Measurements on UO2 (typical value, 1473.2 K) yield a thermal conductivity of 2.8 W/(m K). By experiment, one obtains for PbTe (6e+18 carriers per cm³, n-type, 77 K) a thermal conductivity of 8 W/(m K). By experiment, one obtains for CaO (ceramic, pore-free) a thermal conductivity of 14 W/(m K). By experiment, one obtains for Pb (293 K) a thermal conductivity of 37 W/(m K). Measurements on Y3Al5O12 (ceramic, garnet, Nd-doped, coarse-grained, 298 K) yield a thermal conductivity of 10 W/(m K). Measurements on Ti (P63/mmc, α (hcp), commercially pure) yield a thermal conductivity of 16 W/(m K). By experiment, one obtains for Y2O3 (colourless sample, 293 K) a thermal conductivity of 12 W/(m K). Measurements on Al2O3 (film, 100 nm film, in-plane, converted from thermal diffusivity, 298 K) yield a thermal conductivity of 1 W/(m K). Measurements on MgO (ceramic, corrected to zero porosity, 1473 K) yield a thermal conductivity of 6.1 W/(m K). Measurements on Cu (specimen 3, 326 K) yield a thermal conductivity of 360 W/(m K). Measurements on Ni (polycrystal, annealed, commercial purity, 298 K) yield a thermal conductivity of 61 W/(m K). By experiment, one obtains for Er (77 K) a thermal conductivity of 11 W/(m K). Measurements on Al2O3 (ceramic, 99.7% purity, 293 K) yield a thermal conductivity of 32 W/(m K). By experiment, one obtains for B4C (ceramic, hot pressed) a thermal conductivity of 29 W/(m K). By experiment, one obtains for H2O (ice, 273 K) a thermal conductivity of 2.2 W/(m K). By experiment, one obtains for Tl0.75Co4Sb11.25Sn0.75 (Im-3, filled skutterudite, lattice part, 298 K) a thermal conductivity of 2.1 W/(m K). By experiment, one obtains for ThB4 (ceramic, 293 K) a thermal conductivity of 25 W/(m K). Measurements on Zn (solid at melting point, 693 K) yield a thermal conductivity of 95 W/(m K). By experiment, one obtains for Pt (298 K) a thermal conductivity of 71 W/(m K). By experiment, one obtains for BN (hexagonal, in the basal plane) a thermal conductivity of 400 W/(m K). By experiment, one obtains for Al2O3 (sapphire, in the basal plane, 300 K) a thermal conductivity of 33 W/(m K). Measurements on Si3N4 (ceramic, β, textured, parallel to grain alignment, sintered with oxide additive, approximate value) yield a thermal conductivity of 150 W/(m K). Measurements on Al2O3 (ceramic, sintered substrate with a few % sintering aid) yield a thermal conductivity of 20 W/(m K). By experiment, one obtains for U (polycrystal, 1173 K) a thermal conductivity of 53 W/(m K). By experiment, one obtains for Fe (255 K) a thermal conductivity of 81 W/(m K). Measurements on Mo (bcc) yield a thermal conductivity of 123 W/(m K). By experiment, one obtains for Ca (200 K) a thermal conductivity of 216 W/(m K). By experiment, one obtains for Li (311 K) a thermal conductivity of 80 W/(m K). By experiment, one obtains for TaN (ε, hexagonal B35) a thermal conductivity of 9.5 W/(m K). By experiment, one obtains for Mg0.08Fe1.92SiO4 (Pnma, polycrystal, olivine (fayalite), mineral aggregate, average over orientations, 298 K) a thermal conductivity of 3.2 W/(m K). Measurements on C (diamond, isotopically enriched, 99.9% 12C, 298 K) yield a thermal conductivity of 3320 W/(m K). By experiment, one obtains for Cr7C3 a thermal conductivity of 15 W/(m K).